- Si (n-type Si, with Ru2Si3): Schottky barrier for electrons (experimental) 0.72 eV
- GaAs ((100) face, n-type, clean surface, with Cu): Schottky barrier for electrons (experimental) 0.96 eV
- ZnO (n-type, no ozone cleaning, contact annealed at 700 C, with W): Schottky barrier for electrons (experimental) 0.45 eV
- SiC (P63mc, 4H, n-type, before anneal, with Ni): Schottky barrier for electrons (experimental) 1.4 eV